In the laboratory, CuInGeSe4 (tetragonal) shows a unit cell of a = 5.562 Å.

According to lab measurements, Ni0.63Ge0.37 (P63/mmc, NiAs type) has a unit cell of a = 3.92 Å.

In the laboratory, K0.25Na0.75NbO3 (powder, orthorhombic) shows a unit cell of a = 5.598 Å, b = 3.939 Å, c = 5.637 Å.

According to lab measurements, La0.66Er2.34Ge1.28S7 (hexagonal) has a unit cell of a = 9.693 Å, c = 5.868 Å.

In the laboratory, Bi2Sr2CaCu2O8 (film, Bi-2212) shows a unit cell of c = 30.85 Å.

In the laboratory, Cu4SnS6 (R-3m) shows a unit cell of a = 3.739 Å, c = 32.941 Å.

In the laboratory, SnO (P4/nmm, romarchite) shows a unit cell of a = 3.79 Å, c = 4.83 Å.

According to lab measurements, AmAl2 (Fd-3m, cubic Laves phase (MgCu2 type)) has a unit cell of a = 7.861 Å.

According to lab measurements, AmAs (Fm-3m, NaCl type) has a unit cell of a = 5.876 Å.

In the laboratory, La0.6Ba0.4MnO3 (perovskite, pseudocubic cell) shows a unit cell of a = 3.91 Å.

In the laboratory, Na2Mg(NH2BH3)4 (I41/a) shows a unit cell of a = 9.415 Å, c = 12.413 Å.

According to lab measurements, ScMnO3 (P63cm, hexagonal) has a unit cell of a = 5.833 Å, c = 11.17 Å.

According to lab measurements, V2F5 (powder, tetragonal, rutile-related cell, 298 K) has a unit cell of a = 4.77 Å, c = 3.2 Å.

According to lab measurements, Na4P4O12(H2O)4 (form I, triclinic) has a unit cell of a = 6.652 Å, b = 9.579 Å, c = 6.32 Å.

In the laboratory, LaCo13 (Fm-3c, D2_3) shows a unit cell of a = 11.344 Å.

In the laboratory, TmP (Fm-3m, NaCl type) shows a unit cell of a = 5.573 Å.

According to lab measurements, V3PN (filled Re3B type) has a unit cell of a = 3.101 Å, b = 9.822 Å, c = 7.416 Å.

According to lab measurements, TbCo2Si2 (I4/mmm, powder, ThCr2Si2 type) has a unit cell of a = 3.896 Å, c = 9.766 Å.

According to lab measurements, LiNi0.6Co0.2Mn0.2O2 (powder, LiNiO2 type, fired 560 C then 880 C) has a unit cell of a = 2.869 Å, c = 14.195 Å.

In the laboratory, Cu6Sn5 (monoclinic) shows a unit cell of a = 11.03 Å, b = 7.294 Å, c = 9.83 Å.

In the laboratory, MnNH4P3O9 (benitoite type) shows a unit cell of a = 6.771 Å, c = 10.026 Å.

According to lab measurements, Cs4Cr5F18.24 (P-3m1) has a unit cell of a = 7.2 Å, c = 10.679 Å.

According to lab measurements, La1.9Ba0.1CuO4 (LTO, Bmab, 91 K) has a unit cell of a = 5.346 Å, b = 5.379 Å, c = 13.244 Å.

According to lab measurements, SiC (84R) has a unit cell of a = 3.079 Å, c = 211.543 Å.